Laboratory data

Experiment gives MoC (simple hexagonal, 298 K) a unit cell of a = 2.9 Å, c = 2.81 Å.
Experiments find that Co1.02Fe1.98O4 (Fd-3m, ceramic, spinel) has a unit cell of a = 8.37 Å.
Experiments find that Ba2.77Sb2.16SnS8 (orthorhombic) has a unit cell of a = 11.71 Å, b = 4.39 Å, c = 29.78 Å.
Experiment gives Ag2Te (cubic I) a unit cell of a = 5.29 Å.
Experiments find that MnS (Fm-3m, α, NaCl type, 864 K) has a unit cell of a = 5.28 Å.
Experiments find that BaSnO3 (Pm-3m, cubic perovskite) has a unit cell of a = 4.12 Å.
Experiments find that SnTe (Fm-3m, NaCl type, Sn-saturated, 300 K) has a unit cell of a = 6.33 Å.
Experiment gives CaNi5 (P6/mmm, CaCu5 type) a unit cell of c = 3.94 Å.
Experiment gives CaAl2Si3O10(H2O)3 (scolecite) a unit cell of a = 18.52 Å, b = 18.99 Å, c = 6.55 Å.
Experiment gives Sn20.5As22I8 (face-centred cubic superstructure, F23 or Fm-3) a unit cell of a = 22.18 Å.
Experiments find that GdMnB4 (YCrB4 type, 298 K) has a unit cell of a = 5.94 Å.
Experiments find that Ba10(MnO4)6F2 (P63/m, apatite) has a unit cell of a = 10.34 Å, c = 7.86 Å.
Experiment gives Na2MoO4(H2O)2 a unit cell of a = 10.54 Å, b = 13.82 Å, c = 8.45 Å.
Experiments find that LaNi12B6 (298 K) has a unit cell of c = 11.11 Å.
Experiments find that Ti0.508Ni0.492 (B19') has a unit cell of a = 2.89 Å, b = 4.11 Å, c = 4.65 Å.
Experiments find that Al2MgO4 (cubic) has a unit cell of a = 8.07 Å.